Measured properties

compound & method & formation enthalpy [kcal/mol] \\
\hline
BaWO4 (298 K) & experiment & -407 \\
VCl3 (298 K) & experiment & -134 \\